Experimental results

Experiment gives In8.38Pb5Bi1.62S20 (monoclinic) a monoclinic angle β of 103.59 °. Experiments find that NaCaAl(PO4)(OH)F2 (viitaniemiite) has a monoclinic angle β of 109.36 °.